{"formula": "ZnSe (F-43m, zincblende)", "source": "experimental", "zone-centre TO phonon [THz]": 6.12}
{"formula": "CdS", "source": "experimental", "zone-centre TO phonon [THz]": 6.9}
{"formula": "Si (highest optical mode at zone centre)", "source": "experimental", "zone-centre TO phonon [THz]": 15.53}
{"formula": "BaO (Fm-3m, rock salt, 300 K)", "source": "experimental", "zone-centre TO phonon [THz]": 4.32}
{"formula": "GaSb (at helium temperature, 4 K)", "source": "experimental", "zone-centre TO phonon [THz]": 6.91}
{"formula": "CsCl", "source": "experimental", "zone-centre TO phonon [THz]": 3.14}
{"formula": "BN (F-43m, zincblende)", "source": "experimental", "zone-centre TO phonon [THz]": 32}
{"formula": "Si (zone-centre optical phonon)", "source": "experimental", "zone-centre TO phonon [THz]": 15.5}